Task: give the experimental result for As (γ, 298 K).
Answer: formation enthalpy 14.6 kJ/mol